By experiment, one obtains for Ba2Pb a formation enthalpy of -201 kJ/mol.

Measurements on PtBr2 (298 K) yield a formation enthalpy of -80 kJ/mol.